Values from experiment

S (monoclinic, relative to rhombic sulfur, 298 K) was studied experimentally, and its formation enthalpy equals 0.25 kJ/mol.